Reported measurements

Researchers measured CsCdSmSe3 (orthorhombic, 153 K) and found that its unit cell is a = 4.3 Å, b = 15.779 Å, c = 11.201 Å.

Researchers measured LaF3 and found that its unit cell is c = 7.354 Å.

Researchers measured Nd4Ga2O9 (monoclinic) and found that its unit cell is a = 7.733 Å, b = 11.032 Å, c = 11.456 Å.

When AgInP2O7 (NaFeP2O7 (II) type) is measured, the unit cell is a = 7.49 Å, b = 8.267 Å, c = 9.833 Å.

Researchers measured Ba3Co2Fe24O41 (Z-type hexagonal ferrite) and found that its unit cell is a = 5.88 Å, c = 52.3 Å.

When Sr2TiO4 (I4/mmm, K2NiF4 type) is measured, the unit cell is a = 3.886 Å, c = 12.597 Å.

When CoH(PF3)4 (molecular crystal grown at about -125 C) is measured, the unit cell is a = 13.02 Å, b = 7.63 Å, c = 13.08 Å.

Researchers measured SrCO3 (aragonite type) and found that its unit cell is a = 5.11 Å, b = 8.4 Å.

When NbN0.40 (β, hexagonal, N-poor boundary) is measured, the unit cell is a = 3.056 Å, c = 4.955 Å.

When CaCO3 (vaterite, proposed orthorhombic cell, Pbnm setting) is measured, the unit cell is a = 4.13 Å, b = 7.15 Å, c = 8.48 Å.

When CsMgF3 (P63/mmc, 6L hexagonal perovskite, metastable high-pressure form II) is measured, the unit cell is a = 6.04 Å, c = 14.45 Å.

When Cu2CdSnSe4 (I-42m, stannite, 300 K) is measured, the unit cell is a = 5.814 Å, c = 11.47 Å.

When FeB (FeB type) is measured, the unit cell is a = 5.506 Å, b = 2.952 Å, c = 4.061 Å.

Researchers measured MnAl2O4 (Fd-3m, partly inverse spinel, inversion parameter 0.15) and found that its unit cell is a = 8.242 Å.

When CuIn0.6Ga0.4Se2 (I-42d, film, chalcopyrite, sputtered, undoped (0% Na)) is measured, the unit cell is a = 5.715 Å, c = 11.385 Å.

When In0.53Ga0.47As (F-43m, zinc-blende, lattice-matched to InP, 300 K) is measured, the unit cell is a = 5.869 Å.

Researchers measured TiSi2 (C54) and found that its unit cell is b = 4.775 Å.

When CuDy3SnS7 (hexagonal) is measured, the unit cell is a = 9.68 Å.

Researchers measured Gd (P63/mmc, hcp) and found that its unit cell is a = 3.636 Å, c = 5.782 Å.

Researchers measured Kr (fcc) and found that its unit cell is a = 5.706 Å.

When BaZr0.4Ce0.4Y0.2O3 (powder, cubic perovskite, oxygen-deficient (3-δ), from (110) peak only, weak second-phase peaks present, 298 K) is measured, the unit cell is a = 4.322 Å.

Researchers measured Mn (γ, face-centred tetragonal cell, electrolytic, 298 K) and found that its unit cell is c = 3.54 Å.

When Cu6Fe2SnS8 (mawsonite, tetragonal) is measured, the unit cell is c = 5.358 Å.

When GaN (P63mc, 5e+19 carriers per cm³, wurtzite, high-pressure grown platelets, 298 K) is measured, the unit cell is a = 3.189 Å, c = 5.186 Å.

When Pr2O3 (P-3m1, A-type (hexagonal La2O3 type)) is measured, the unit cell is a = 3.85 Å, c = 6 Å.

Researchers measured Ti11Sb8 and found that its unit cell is b = 5.6 Å.

Researchers measured Be4Si2O7(OH)2 (bertrandite) and found that its unit cell is a = 8.733 Å, b = 15.31 Å, c = 4.56 Å.

Researchers measured LaFe11.2Si1.8 (Fm-3c, NaZn13 type) and found that its unit cell is a = 11.463 Å.

Researchers measured FeS2 (marcasite) and found that its unit cell is a = 4.44 Å, b = 5.41 Å, c = 3.38 Å.

Researchers measured ZnO (P63mc, wurtzite, bulk) and found that its unit cell is c = 5.206 Å.

Researchers measured Ti4SiC3 (MAX phase) and found that its unit cell is a = 3.05 Å, c = 22.67 Å.

Researchers measured K3NbO4 (γ, cubic) and found that its unit cell is a = 8.605 Å.